Measured properties

[measured] Mo0.26U0.74 (γ, interdiffusion, for Mo, 1123 to 1323 K): activation energy of diffusion = 34 kcal/mol